In the laboratory, In (low-temperature limit, calorimetric) shows a Debye temperature of 109 K.
In the laboratory, TeO2 (tetragonal, Hill average of measured single-crystal constants, elastic, 293 K) shows a Debye temperature of 250.5 K.